[measured] SrTiO3 (film, PEALD film, approximate value): static permittivity = 130
[measured] NaCl (dc, 298 K): static permittivity = 5.9
[measured] LiNbO3 (film, sputtered, (006) textured, on Pt/Si): static permittivity = 30
[measured] BaTi0.4Ni0.3W0.3O3 (ceramic, microwave frequency): static permittivity = 20
[measured] RbCl0.4Br0.6 (298 K): static permittivity = 5.13
[measured] Na0.47Bi0.47Ba0.06TiO3 (ceramic, at 1 kHz): static permittivity = 1402
[measured] KCl (1 MHz to 10 GHz, 293 K): static permittivity = 4.8
[measured] GaP (cubic): static permittivity = 11
[measured] CdS (6mm, constant stress, in the basal plane, 298 K): static permittivity = 9.35
[measured] K3Li2Nb5O15 (unclamped, in the basal plane): static permittivity = 309
[measured] Ba0.91Bi0.09Yb0.09Ti0.91O3 (ceramic): static permittivity = 2500
[measured] Hg0.91Mn0.09Te (192 K): static permittivity = 18.6
[measured] AlN (P63mc, film, wurtzite, epitaxial on sapphire, along c): static permittivity = 9.5
[measured] LiNbO3 (free (constant stress), along a): static permittivity = 84
[measured] FeCO3 (siderite, mineral): static permittivity = 7.4
[measured] CaZrO3 (ceramic, at microwave frequency): static permittivity = 27
[measured] Al23O27N5 (ALON, at 35 GHz, 296 K): static permittivity = 9.28
[measured] Rb2Mn2(SO4)3 (P213, langbeinite, at 10 kHz): static permittivity = 8.1
[measured] Sr2TbSbO6 (tetragonal, at 1 MHz): static permittivity = 11
[measured] La2Ti2O7 (ceramic, monoclinic): static permittivity = 35
[measured] Te (wavelength 0.8-3.5 cm, in the basal plane): static permittivity = 33
[measured] Pb0.7Sr0.3Nb2O6 (ceramic): static permittivity = 502
[measured] Sb2S3 (stibnite, eps33, at 1 kHz, along c, 298 K): static permittivity = 180
[measured] Pb(Mn0.0667Nb0.1333Zr0.416Ti0.384)O3 (film, perovskite, at 1 kHz, sputtered 0.3 um film, 298 K): static permittivity = 999
[measured] Nd(Mg0.5Ti0.5)O3 (ceramic, at 10 GHz): static permittivity = 28
[measured] ZnTe (unclamped): static permittivity = 10.1
[measured] BeO (ceramic, at 10 MHz): static permittivity = 6.5
[measured] Ba0.75Bi8.32Ti7O27 (BiT-BBTi superlattice-structured layered perovskite, at 1 MHz, approximate, along a, 298 K): static permittivity = 1000
[measured] LiNbO3 (at 100 kHz, in the basal plane, 298 K): static permittivity = 82
[measured] CdS (compressional-mode transducer orientation): static permittivity = 9.53
[measured] Nb2O5 (film, anodic oxide, dynamic (not steady-state) dielectric constant): static permittivity = 41.4
[measured] AlPO4 (berlinite, constant stress, along c): static permittivity = 4.62